Laboratory data

## TbCo12B6 (R-3m, SrNi12B6 type, 298 K)
Lab-measured results
unit cell: c = 7.45 Å

## La3Se4 (I-43d, Th3P4 type)
Lab-measured results
unit cell: a = 9.05 Å